Measured properties

In the laboratory, Ni (drawn) shows a shear modulus of 69 GPa.